{"formula": "GaP (transverse)", "source": "measured", "electron mass [m_e]": 0.253}
{"formula": "SiC (F-43m, 3C, density-of-states)", "source": "measured", "electron mass [m_e]": 0.72}
{"formula": "PbS (conductivity (electric-susceptibility) mass, doped samples, 77 K)", "source": "measured", "electron mass [m_e]": 0.1}
{"formula": "Co0.95Ni0.05SbS (density-of-states, single parabolic band analysis, n-type)", "source": "measured", "electron mass [m_e]": 5.72}
{"formula": "HgCr2Se4 (Fd-3m, spinel, n-type, 298 K)", "source": "measured", "electron mass [m_e]": 0.35}
{"formula": "PbS (cubic, transverse, 298 K)", "source": "measured", "electron mass [m_e]": 0.08}
{"formula": "CdSe (at Γ)", "source": "measured", "electron mass [m_e]": 0.13}
{"formula": "CdTe", "source": "measured", "electron mass [m_e]": 0.086}
{"formula": "AlSb (density-of-states, 298 K)", "source": "measured", "electron mass [m_e]": 0.92}
{"formula": "InAs (5.3e+18 carriers per cm³, n-type, degenerate, optical mass at Fermi level)", "source": "measured", "electron mass [m_e]": 0.06}
{"formula": "HgTe (zincblende, density-of-states)", "source": "measured", "electron mass [m_e]": 0.03}
{"formula": "GaN (P63mc, wurtzite, longitudinal)", "source": "measured", "electron mass [m_e]": 0.2}